According to lab measurements, SO2(NHAg)2 has a monoclinic angle β of 93.89 °.
In the laboratory, K6Ti2O7 shows a monoclinic angle β of 123.46 °.
According to lab measurements, MnFe2(PO4)2(OH)2(H2O)8 (pseudolaueite) has a monoclinic angle β of 105 °.
In the laboratory, OsSbSe (arsenopyrite type, 298 K) shows a monoclinic angle β of 112.3 °.
In the laboratory, Sb2VO5 (stibivanite, monoclinic) shows a monoclinic angle β of 95.15 °.
According to lab measurements, Mg5(OH)2(CO3)4(H2O)4 (hydromagnesite, monoclinic) has a monoclinic angle β of 90 °.
According to lab measurements, RbV(HPO4)2 (β) has a monoclinic angle β of 94.39 °.
In the laboratory, Ca2.89Mg0.11SiO5 (M3, supercell, Z = 36) shows a monoclinic angle β of 94.12 °.
According to lab measurements, Al2Si4O10(OH)2 (pyrophyllite 2M1, 298 K) has a monoclinic angle β of 99.92 °.
According to lab measurements, NaCa2Al5Si13O36(H2O)16 (stilbite, F2/m setting) has a monoclinic angle β of 91 °.
According to lab measurements, K6Mo5O10(O2)8(H2O)5 (P21/n setting, 173 K) has a monoclinic angle β of 92.47 °.
According to lab measurements, Cs2NaFe(CN)6 has a monoclinic angle β of 89.994 °.
In the laboratory, Na3CuSnSe4 shows a monoclinic angle β of 90.419 °.
In the laboratory, Ba2(VO)(PO4)2(H2O) shows a monoclinic angle β of 104.52 °.
According to lab measurements, Pb2Cu(AsO4)(CrO4)(OH) (fornacite) has a monoclinic angle β of 110.4 °.
In the laboratory, Pu0.7Ca0.3PO4 (powder, monazite, composition inferred from cell parameters, 298 K) shows a monoclinic angle β of 103.99 °.
In the laboratory, Na8Ge4Te10 (monoclinic) shows a monoclinic angle β of 92.71 °.
In the laboratory, OsO4 (monoclinic) shows a monoclinic angle β of 95.22 °.
According to lab measurements, N2O4 (monoclinic) has a monoclinic angle β of 117.2 °.
According to lab measurements, PbEr0.5Nb0.5O3 (ceramic, perovskite, pseudomonoclinic cell of orthorhombic Bmm2, pseudomonoclinic perovskite subcell) has a monoclinic angle β of 90.55 °.
According to lab measurements, KAlSi3O8 (sanidine, monoclinic) has a monoclinic angle β of 115.98 °.
According to lab measurements, Gd2O3 (B-type) has a monoclinic angle β of 100.03 °.
According to lab measurements, CaAl2O4 (monoclinic) has a monoclinic angle β of 90.17 °.
According to lab measurements, Ca2MgAl2(SiO4)(Si2O7)(OH)2(H2O) (pumpellyite-(Mg)) has a monoclinic angle β of 97.4 °.